Values from experiment

Er (along b, 298 K) by measurement -> thermal conductivity 0.13 W/(cm K)
Cr (1000 K) by measurement -> thermal conductivity 0.65 W/(cm K)